Measured properties

PtO2 by measurement -> formation enthalpy -133.3 kJ/mol